Manganese thiophosphate's band gap is about 3.0 eV. It takes approximately 1.0 eV to lift an electron across the band gap of yttrium phosphide (YP). For trimolybdenum phosphide, the band gap is zero. Dinickel phosphide (Ni2P) has no band gap: it is a metal.